Measured properties

As measured, VN (cubic, 298 K) is found to have a unit cell of a = 4.12 Å. As measured, WO3 (P4/nmm, HT (tetragonal, P4/nmm), 1200 K) is found to have a unit cell of a = 5.303 Å, c = 3.935 Å. Co (bulk Co, cubic cell implied, phase not named) was studied experimentally, and its unit cell equals a = 3.55 Å. As measured, RbCsMn2Cl6 (P63/mmc, powder) is found to have a unit cell of a = 14.418 Å, c = 12.017 Å. C (graphite) was studied experimentally, and its unit cell equals a = 2.46 Å, c = 6.67 Å. In2Mo15Se19 (rhombohedral In2Mo15Se19 type) was studied experimentally, and its unit cell equals a = 9.69 Å, c = 58.1 Å. SrZnSnS4 (orthorhombic) was studied experimentally, and its unit cell equals a = 12.634 Å, b = 20.924 Å, c = 20.859 Å. As measured, TiCu2 (VAu2 type) is found to have a unit cell of b = 7.997 Å. FePd (P4/mmm, L1_0) was studied experimentally, and its unit cell equals a = 3.85 Å, c = 3.72 Å. As measured, KLi2AlSi4O10F2 (polylithionite, synthetic) is found to have a unit cell of a = 5.186 Å, b = 8.968 Å, c = 10.029 Å. CrCl2 was studied experimentally, and its unit cell equals b = 5.974 Å. As measured, LuH2 (Fm-3m, fluorite, 298 K) is found to have a unit cell of a = 5.034 Å. MnSi1.7326 (Nowotny chimney ladder, Mn sublattice of incommensurate composite structure) was studied experimentally, and its unit cell equals c = 4.367 Å. As measured, Pd2In3 (P-3m1, D5_13) is found to have a unit cell of a = 4.535 Å, c = 5.512 Å. Sr3Hg2 (P4/mbm, U3Si2 type) was studied experimentally, and its unit cell equals a = 8.883 Å, c = 4.553 Å. As measured, V2H (β1, monoclinic) is found to have a unit cell of a = 4.457 Å, b = 3.002 Å, c = 4.476 Å. As measured, YBa2Cu3O7 (orthorhombic) is found to have a unit cell of a = 3.827 Å, b = 3.877 Å, c = 11.708 Å. As measured, VN0.71 (cubic face-centred (γ), nitrogen-poor phase limit, 16.4 wt% N) is found to have a unit cell of a = 4.064 Å. Na4ZrSi6O16(H2O)2 (terskite) was studied experimentally, and its unit cell equals a = 14.12 Å, b = 14.69 Å, c = 7.51 Å. As measured, YbAlO3 (orthorhombic, metastable phase) is found to have a unit cell of a = 5.125 Å, b = 5.331 Å, c = 7.315 Å. As measured, Al4C3 (R-3m, D7_1 type) is found to have a unit cell of a = 3.33 Å, c = 24.98 Å. OsPS (arsenopyrite type, 298 K) was studied experimentally, and its unit cell equals a = 5.78 Å. CaB2Si2O8 (danburite) was studied experimentally, and its unit cell equals a = 8.037 Å, b = 7.722 Å, c = 8.757 Å. As measured, FeAs (B14) is found to have a unit cell of b = 6.03 Å, c = 5.44 Å.